Reported measurements

Si3N4 (hexagonal) by measurement -> unit cell a = 7.75 Å